Laboratory data

formula	Curie temperature (experimental) [K]
TbFeNi4	424
Mn0.347Zn0.730Fe1.923O4 (powder, franklinite (spinel), natural sample, unannealed, A-site cation ordering)	178
MnBi (film, quenched phase)	453
ErFe11Ti (I4/mmm, ThMn12 type)	505
Ni2MnGa (Fm-3m, Heusler)	340
Ni2MnGa (Fm-3m, L2_1 Heusler austenite)	365
La0.7Ca0.3MnO3 (approximate)	220
Pt2F6 (R-3, LiSbF6 type)	16